## Al0.50Y3(Si0.50Al0.50)S7 (hexagonal)
Experimental results
unit cell: a = 9.62 Å, c = 5.94 Å

## RhGa3 (CuAl2 type (C16))
Experimental results
unit cell: a = 6.49 Å, c = 6.56 Å

## Gd2Fe14B (P42/mnm, 298 K)
Experimental results
unit cell: c = 12.1 Å

## Ca5(PO4)3F (apatite)
Experimental results
unit cell: a = 9.37 Å, c = 6.88 Å

## KAl0.973Fe0.027Si2O6 (leucite, tetragonal, synthesised at 650 °C, 2 kb; nominal composition)
Experimental results
unit cell: a = 13.07 Å, c = 13.78 Å

## ZnSO4 (zinkosite, barite type)
Experimental results
unit cell: a = 8.59 Å, b = 6.74 Å, c = 4.77 Å

## H3NBH3 (tetragonal (high-temperature))
Experimental results
unit cell: c = 5.05 Å

## TiCr2 (P63/mmc, β, C14, MgZn2 type)
Experimental results
unit cell: a = 4.93 Å, c = 7.96 Å

## ErVO3 (orthorhombic)
Experimental results
unit cell: a = 5.26 Å, b = 5.58 Å, c = 7.56 Å

## Nb2C
Experimental results
unit cell: a = 3.12 Å, c = 4.95 Å

## Tl2Ge2S5 (monoclinic)
Experimental results
unit cell: b = 14.94 Å

## LaBi (rock salt)
Experimental results
unit cell: a = 6.58 Å